Experimental results

Q: What transverse speed of sound has been measured for In (tetragonal, polarized [001]; from elastic constants, along [100])?
A: 946 m/s.

Task: give the experimental result for Zn4Si2O7(OH)2(H2O) (hemimorphite, single observed shear mode, near a-b plane; along = direction cosines, along [-0.228,-0.973,0.041], 298 K).
Answer: transverse speed of sound 2670 m/s

Task: give the experimental result for Pb (polycrystal, isotropic, unbounded solid, 293 K).
Answer: transverse speed of sound 690 m/s

Task: give the experimental result for O2 (polycrystal, α, 4 K).
Answer: transverse speed of sound 916 m/s